Measured properties

| compound | standard entropy [J/(mol K)], measured |
|---|---|
| ZrO2 (monoclinic, 298 K) | 50.6 |
| Ca3Ti2O7 (298 K) | 234.8 |
| KAl3Si3O10(OH)2 (muscovite, disordered, 298.15 K) | 306.4 |
| Mo2S3 | 115 |
| Li3PO4 (orthorhombic) | 105 |
| SiC (β, 298.15 K) | 16.61 |
| SiO2 (α-tridymite, 298 K) | 43.5 |
| Na0.96Al0.96Si2.04O6(H2O) (analcime, 298.15 K) | 226.75 |
| UN1.73 (α, 298 K) | 65.86 |
| KOH (298 K) | 78.7 |
| SbI3 (298 K) | 216 |
| PbSiO3 | 110.1 |
| MgSO4(H2O)7 (298 K) | 372.3 |
| AgReO4 | 153.13 |
| ZrCl4 (298 K) | 181.6 |
| Ba2Si3O8 (298 K) | 258.2 |